Ti₅Si₃ is a metal (Eg = 0 eV).

Ti₃Ir is metallic, so its band gap is 0 eV.

Consider TiOCl, which has a band gap of 1.8 eV.

TiAl has no band gap: it is a metal.